Reported measurements

When Nd2Fe12Si2B (P42/mnm) is measured, the magnetic order is ferromagnetic.
When USeTe (Pnma, PbCl2 type) is measured, the magnetic order is ferromagnetic.